composition, source, unit cell
WS2, lab-measured, "a = 3.158 Å, c = 12.34 Å"
ZrBr4 (primitive cubic), lab-measured, a = 10.95 Å
"MnZn13 (ζ, FeZn13 type, monoclinic)", lab-measured, "b = 7.6 Å, c = 5.1 Å"
"LaPdMg (P-62m, ZrNiAl type)", lab-measured, c = 4.141 Å
"SrFe10.8Co0.6Ti0.6O19 (P63/mmc, powder, M-type hexaferrite)", lab-measured, "a = 5.881 Å, c = 23.017 Å"
NbN (fcc), lab-measured, a = 4.387 Å
K2ThF6, lab-measured, "a = 6.58 Å, c = 3.82 Å"
Ni3V (tI8), lab-measured, a = 3.55 Å
"CeMgAl11O19 (P63/mmc, Tb3+-doped green phosphor)", lab-measured, "a = 5.558 Å, c = 21.905 Å"
Na4Sn3S8 (monoclinic), lab-measured, "a = 11.247 Å, b = 7.337 Å, c = 17.621 Å"
"Xe (Fm-3m, fcc, below -111.76 C)", lab-measured, a = 6.35 Å
"LaNi0.5Ti0.5O3 (perovskite, cubic or pseudocubic cell)", lab-measured, a = 3.93 Å
"Sc2O3 (Ia-3, cubic C-type (bixbyite))", lab-measured, a = 9.849 Å
"Na3.5Zr2Si2.5P0.5O12 (R-3c, powder, rhombohedral NASICON)", lab-measured, "a = 9.111 Å, c = 22.657 Å"
"Te (trigonal, A8, 291 K)", lab-measured, "a = 4.456 Å, c = 5.927 Å"
BaTm2S4 (CaFe2O4 type), lab-measured, "a = 11.96 Å, b = 14.4 Å, c = 3.98 Å"
Ca3Be2(PO4)2(PO3OH)2(H2O)4 (fransoletite), lab-measured, "a = 7.354 Å, b = 15.07 Å, c = 7.055 Å"
Co3W9C4 (hexagonal), lab-measured, "a = 7.826 Å, c = 7.826 Å"
K2Ga2P8O24 (Ga2K2P8O24 type), lab-measured, "a = 5.138 Å, b = 12.29 Å, c = 16.802 Å"
"Cu41Sn11 (F-43m, δ, Cu41Sn11 type)", lab-measured, a = 17.98 Å
S (orthorhombic), lab-measured, a = 10.48 Å
SrPrGaO4 (tetragonal), lab-measured, "a = 3.813 Å, c = 12.53 Å"
"Sn (β, tetragonal, larger face-centred cell, a is sqrt(2) times conventional)", lab-measured, a = 8.25 Å
Co2W4C (Fd-3m), lab-measured, a = 11.21 Å